Reported measurements

| composition | superconducting temperature [K], lab-measured |
|---|---|
| V3Ga | 15.9 |
| Tl2Ba2Ca2Cu3O10 (2223, tetragonal, zero resistance, oxygen content 10+x) | 125 |
| La0.35Y0.65 | 0.4 |
| Bi1.8Pb0.2Sr2CuO6 (approximate, nominal composition) | 9 |
| LuRuB2 | 10.2 |
| Pb (zero field) | 7.19 |
| Ir | 0.099378 |
| Pd3Sn2 (P63/mmc, NiAs type) | 0.64 |
| Bi2Sr2CaCu2O8 (Bi-2212, prepared at 840 C in 2% O2) | 80.3 |
| La1.8Sr0.2CuO4 (ceramic, midpoint, slowly cooled from 900 C in O2) | 36.2 |
| Pd2Zr0.9Nb0.1Al (polycrystal, Heusler, transition midpoint) | 2.1 |
| Tl2Ca2Ba2Cu3O10 (nominal oxygen content, optimum Tc) | 128 |
| La1.887Sr0.113CuO4 | 29.6 |
| YBa2Cu3O6.94 (optimally doped, approximate) | 92 |
| Cu45Zr55 (amorphous, metallic glass) | 1.25 |
| Ir2Sc | 2.07 |
| La3Co4Sn13 (Pm-3n, cP40) | 2.8 |
| YRu4P12 (filled skutterudite) | 8.5 |
| Hg (solid, zero magnetic field) | 4.15 |
| TmRh4B4 (upper end of transition width, zero pressure) | 9.8 |
| Ga (film, highest value, enhanced by optimised thin-film deposition) | 8.6 |
| Bi2Sr2CaCu2O8 (ceramic, Bi-2212, after 100 kGy 3 MeV electron irradiation, minor impurity phases) | 92 |
| Nb41.25Ta13.75Rh45 (amorphous, onset, metallic glass) | 4.41 |
| Mg10Ir19B16 (I-43m, approximate) | 5 |